Measured properties

In the laboratory, Fe2W (hexagonal) shows a unit cell of a = 4.739 Å, c = 7.716 Å.
According to lab measurements, Ba(Co0.33Ta0.67)O3 (hexagonal ordered Ba(Sr0.33Ta0.67)O3 type) has a unit cell of a = 5.776 Å, c = 7.082 Å.
In the laboratory, Sm3TaO7 (pyrochlore, may have defect fluorite structure; pyrochlore-cell setting) shows a unit cell of a = 10.72 Å.
In the laboratory, Ag2CrO4 (orthorhombic) shows a unit cell of a = 7.022 Å, b = 10.065 Å, c = 5.538 Å.